As measured, PbTe (at 12200 nm) is found to have an extinction coefficient of 0.00916.
As measured, InSb (at 10000 nm) is found to have an extinction coefficient of 0.002.
SiO (amorphous, at 632 nm, 298 K) was studied experimentally, and its extinction coefficient equals 0.005.
Cr (at 216 nm, 298 K) was studied experimentally, and its extinction coefficient equals 1.74.
Au (at 650 nm) was studied experimentally, and its extinction coefficient equals 3.6.
LiF (at 10600 nm, 298 K) was studied experimentally, and its extinction coefficient equals 0.01.
As measured, Ag (film, at 10000 nm, evaporated) is found to have an extinction coefficient of 54.
Au (at 600 nm, bulk metal) was studied experimentally, and its extinction coefficient equals 2.97.
As measured, Ge2Sb2Te5 (film, at 405 nm, crystalline phase, 298 K) is found to have an extinction coefficient of 4.1.
As measured, Fe (at 10600 nm) is found to have an extinction coefficient of 32.2.
Cu (at 10600 nm, 298 K) was studied experimentally, and its extinction coefficient equals 64.
V (at 633 nm) was studied experimentally, and its extinction coefficient equals 2.9511.